Laboratory data

- LiNbO3 (at 500 MHz, 290 K): longitudinal speed of sound (experimental) 7.4 km/s
- Fe (isotropic material): longitudinal speed of sound (experimental) 5.9 km/s
- CdS (low temperature): longitudinal speed of sound (experimental) 4.2 km/s
- SiO2 (amorphous, film): longitudinal speed of sound (experimental) 5.8 km/s
- BaO (Fm-3m, rock salt, adiabatic, Hill average of single-crystal constants, 280 K): longitudinal speed of sound (experimental) 4.5 km/s
- Ni: longitudinal speed of sound (experimental) 5.8 km/s
- CaSO4(H2O)2 (polycrystal, gypsum, pore-free evaporite rock, mean value): longitudinal speed of sound (experimental) 5.8 km/s
- TlGaSe2 (along [001]): longitudinal speed of sound (experimental) 2.7 km/s